Experimental results

[experimental] KH2PO4 (373 K): piezoelectric coefficient e36 = 0.097 C/m²